Task: give the experimental result for Mg2C3 (298 K).
Answer: formation enthalpy 80 kJ/mol

Q: What formation enthalpy has been measured for Pt(OH)2 (amorphous)?
A: -352 kJ/mol.

Q: What formation enthalpy has been measured for Rb2MoCl6 (298 K)?
A: -1480 kJ/mol.

Task: give the experimental result for ZnF2.
Answer: formation enthalpy -808 kJ/mol

Q: What formation enthalpy has been measured for PbSe (cubic)?
A: -103 kJ/mol.

Task: give the experimental result for Al4Co (γ).
Answer: formation enthalpy -161 kJ/mol

Task: give the experimental result for Na2PtCl6 (298 K).
Answer: formation enthalpy -1130 kJ/mol

Task: give the experimental result for SnTe (Fm-3m, B1, 298 K).
Answer: formation enthalpy -61 kJ/mol

Q: What formation enthalpy has been measured for SrMg2 (Laves phase)?
A: -21 kJ/mol.

Task: give the experimental result for LiCl (298 K).
Answer: formation enthalpy -405 kJ/mol

Task: give the experimental result for RbHSO4 (298 K).
Answer: formation enthalpy -1160 kJ/mol

Q: What formation enthalpy has been measured for AgF (298 K)?
A: -204 kJ/mol.

Q: What formation enthalpy has been measured for MgSiO3 (perovskite (orthorhombic), 298 K)?
A: -1450 kJ/mol.

Task: give the experimental result for CdI2(NH3)2.
Answer: formation enthalpy -433 kJ/mol

Q: What formation enthalpy has been measured for YbF2 (298 K)?
A: -1180 kJ/mol.

Task: give the experimental result for NaBrO3 (cubic, 298 K).
Answer: formation enthalpy -343 kJ/mol

Q: What formation enthalpy has been measured for ZnSe (298 K)?
A: -163 kJ/mol.

Q: What formation enthalpy has been measured for NiF2 (P42/mnm, 298 K)?
A: -658 kJ/mol.

Task: give the experimental result for (Mg(OH)2)3MgCl2 (298 K).
Answer: formation enthalpy -3460 kJ/mol

Task: give the experimental result for SrCl2(H2O)2 (298.15 K).
Answer: formation enthalpy -1440 kJ/mol

Q: What formation enthalpy has been measured for BaCO3 (Pnma, witherite, 298 K)?
A: -1210 kJ/mol.

Task: give the experimental result for C (Fd-3m, diamond, 298 K).
Answer: formation enthalpy 1.9 kJ/mol

Task: give the experimental result for Li2CO3 (298 K).
Answer: formation enthalpy -1220 kJ/mol

Q: What formation enthalpy has been measured for Ca4Al2(SO4)(OH)12(H2O)4.5 (AFm, 298 K)?
A: -8310 kJ/mol.

Task: give the experimental result for CaMgSi2O6 (diopside, 298.15 K).
Answer: formation enthalpy -3210 kJ/mol

Q: What formation enthalpy has been measured for GdI3 (hexagonal)?
A: -618 kJ/mol.

Q: What formation enthalpy has been measured for TiCl2 (CdI2 type)?
A: -515 kJ/mol.

Q: What formation enthalpy has been measured for Na2CrO4 (298 K)?
A: -1330 kJ/mol.

Q: What formation enthalpy has been measured for NiSi?
A: -81 kJ/mol.

Q: What formation enthalpy has been measured for LaI3?
A: -669 kJ/mol.

Q: What formation enthalpy has been measured for ZnSe?
A: -163 kJ/mol.

Q: What formation enthalpy has been measured for Ag2F (298 K)?
A: -211 kJ/mol.